Experimental results

composition, source, melting point [°C]
"MgO (Fm-3m, NaCl type, indicative value)", experimental, 2850
"CuBi2O4 (powder, DTA peak in Bi-Sr-Ca-Cu oxide/carbonate mixture)", experimental, 840
Sn (β bct), experimental, 231.9
W2C (approximate), experimental, 2700
"NaV(SO4)2(H2O)12 (cubic alum, melts in its water of crystallization)", experimental, 9
Cs2MoO4, experimental, 956.3
"ReSi1.75 (congruent, approximate)", experimental, 1940
Cu2HgSnSe4 (congruent), experimental, 710
"LiI(H2O)3 (P63/mmc, H4_18 type)", experimental, 75.5
LiEr(SO4)2 (incongruent), experimental, 630
"Zr (commercially pure, grade 702)", experimental, 1845
HfMo2 (approximate), experimental, 2300
"TiCo3 (Pm-3m, L1_2, incongruent)", experimental, 1210
NaI (approximate value), experimental, 650
Rb2MoO4, experimental, 919
Na3AlF6, experimental, 1006
TlBr, experimental, 456
Nd3S4, experimental, 2040
Ce (δ (bcc)), experimental, 795
EuF2, experimental, 1390
NiSi (congruent), experimental, 1000
K3HfF7, experimental, 900
B10H14, experimental, 100
Au2Pb (incongruent), experimental, 418
Cs2HfCl6, experimental, 826
HgI2 (yellow orthorhombic), experimental, 259
CoS2 (incongruent (peritectic)), experimental, 950
V2O5, experimental, 675
Ca2MgSi2O7, experimental, 1460
B10H14, experimental, 99.3
Al2O3, experimental, 2060
"Ti3B4 (Immm, Ta3B4 type, incongruent (peritectic))", experimental, 2200